Values from experiment

compound, source, formation enthalpy [kJ/mol]
NbCl5 (298 K), lab-measured, -787
PbWO4 (tetragonal), lab-measured, -1120
"Fe3C (Pnma, cementite, 298 K)", lab-measured, 25
"MnAs (P63/mmc, NiAs type, 298 K)", lab-measured, -58